Laboratory data

When Na2CO3 (298 K) is measured, the formation enthalpy is -1130 kJ/mol. When CuBr (cubic, 298 K) is measured, the formation enthalpy is -105 kJ/mol. Researchers measured Al(OH)3 (gibbsite, 298 K) and found that its formation enthalpy is -1280 kJ/mol. Researchers measured CoP (298 K) and found that its formation enthalpy is -146 kJ/mol. Researchers measured LiCl (298 K) and found that its formation enthalpy is -402 kJ/mol. When Re2O7 (298 K) is measured, the formation enthalpy is -1260 kJ/mol. Researchers measured Ta2H (298 K) and found that its formation enthalpy is -33 kJ/mol. Researchers measured Tl2Te (298 K) and found that its formation enthalpy is -92 kJ/mol. Researchers measured Co(OH)2 (pink form, precipitated, 298 K) and found that its formation enthalpy is -540 kJ/mol. Researchers measured MgMoO4 (298 K) and found that its formation enthalpy is -1400 kJ/mol. Researchers measured Al2SiO5 (Pnma, sillimanite, 298 K) and found that its formation enthalpy is -2590 kJ/mol. Researchers measured Cu2S (298 K) and found that its formation enthalpy is -82 kJ/mol. When LuNi (298 K) is measured, the formation enthalpy is -95 kJ/mol. Researchers measured BaTiO3 (tetragonal) and found that its formation enthalpy is -1640 kJ/mol. When YF3 is measured, the formation enthalpy is -1770 kJ/mol. Researchers measured Zn3N2 (Ia-3, cubic D5_3 type, 298 K) and found that its formation enthalpy is -22 kJ/mol. Researchers measured P (amorphous, red, relative to white P, 298 K) and found that its formation enthalpy is -7.5 kJ/mol. Researchers measured MnF2 (298.15 K) and found that its formation enthalpy is -849 kJ/mol. Researchers measured HgCl2 (298 K) and found that its formation enthalpy is -230 kJ/mol. When CdSe (α, 298 K) is measured, the formation enthalpy is -143 kJ/mol. When Ca3(PO4)2 (whitlockite, hexagonal, 298 K) is measured, the formation enthalpy is -4130 kJ/mol. When P4S10 (298 K) is measured, the formation enthalpy is -309 kJ/mol. When FeI2 (298 K) is measured, the formation enthalpy is -116 kJ/mol. Researchers measured Al2O3 (R-3c, α, 298 K) and found that its formation enthalpy is -1670 kJ/mol. Researchers measured Al2TiO5 (298 K) and found that its formation enthalpy is -2610 kJ/mol. When BeCl2 (298 K) is measured, the formation enthalpy is -502 kJ/mol. Researchers measured ZnO and found that its formation enthalpy is -347 kJ/mol. Researchers measured SiP (298 K) and found that its formation enthalpy is -62 kJ/mol. Researchers measured P4O10 (trigonal, 298 K) and found that its formation enthalpy is -2980 kJ/mol. When HgO (red form, 298.15 K) is measured, the formation enthalpy is -91 kJ/mol. When BaUO3 (298.15 K) is measured, the formation enthalpy is -1690 kJ/mol. Researchers measured K2SiF6 (cubic) and found that its formation enthalpy is -2970 kJ/mol.